Measured properties

According to lab measurements, AgBr (cubic, 293 K) has a formation enthalpy of -99.5 kJ/mol.